formula & method & density [g/cm³] \\
\hline
HgCr2S4 (Fd-3m, spinel) & experiment & 5.32 \\
HBO2 (P-43n, cubic, HBO2-I) & experiment & 2.486 \\
KCl (cubic, 160 K) & experiment & 2.0133 \\
Li3Sb (P63/mmc, hexagonal, calculated density) & experiment & 2.96 \\
BaY2Se4 (Pnma, CaFe2O4 type) & experiment & 5.17 \\
UB12 (cubic) & experiment & 5.854 \\
Gd (Im-3m, β, bcc, phase stable above 1262 C) & experiment & 7.8 \\
Mg3Mn3B2O10 (P21/m, pinakiolite) & experiment & 3.88 \\
CdCrO4 (Cmcm) & experiment & 4.42 \\
KCl (898 K) & experiment & 1.8317 \\
MgAl2O4 (Fd-3m, spinel, red Verneuil-grown synthetic gem, near-stoichiometric) & experiment & 3.599 \\
Ca10Mg2Al4Si9O34(OH)4 (idocrase) & experiment & 3.198 \\
KFeS2 (pore-free reference density) & experiment & 2.663 \\
KF (specific gravity) & experiment & 2.5 \\
ZnO (P63mc, zincite) & experiment & 5.737 \\
Ti0.596Nb0.404 (Im-3m, bcc, annealed 65 h at 1700 C) & experiment & 6.189 \\
Mn2B (I4/mcm, CuAl2 type, directly measured, not X-ray) & experiment & 7.2 \\
Mg2B2O5 (P-1, triclinic) & experiment & 2.92 \\
Cu1.78S (C2/m, roxbyite, calculated from X-ray cell) & experiment & 5.56 \\
KF (Fm-3m, NaCl type, 293 K) & experiment & 2.481 \\
Yb2S3 (cubic) & experiment & 6.04 \\
Fe(H2O)2B2P2O8(OH)2(H2O) (monoclinic, calculated from X-ray cell) & experiment & 2.5 \\
(NPF2)4 (P21/c, monoclinic, high-temperature form) & experiment & 2.2 \\
Bi (printed as specific gravity) & experiment & 9.827 \\